Experimental results

composition	static permittivity (measured)
Ba3Mg0.7Co0.3Ta1.4Nb0.6O9 (complex perovskite, at microwave frequency)	27
Nd2Ba0.5Sr0.5ZnO5 (ceramic, microwave frequency)	25.5